Q: What density has been measured for Pr (P63/mmc, hcp)?
A: 6.776 g/cm³.